Experimental results

[lab-measured] SiO2 (α-quartz, extrapolated to zero frequency, in the basal plane): static permittivity = 4.418
[lab-measured] KH2PO4 (tetragonal, constant stress, along c): static permittivity = 21
[lab-measured] Cr2O3 (at 2 MHz, 298 K): static permittivity = 12
[lab-measured] InSb (F-43m, zincblende, 4 K): static permittivity = 17.9
[lab-measured] CdS (hexagonal, constant stress, along c, 298 K): static permittivity = 10.33
[lab-measured] Ba3La3Ti5Ta5O30 (ceramic, at microwave (GHz) frequency): static permittivity = 126.6
[lab-measured] BaMg0.5W0.5O3 (ceramic, at microwave frequency): static permittivity = 17
[lab-measured] Pb0.55Ca0.45(Fe0.5Nb0.5)0.99Zr0.01O3 (ceramic, at 3.6 GHz): static permittivity = 90.6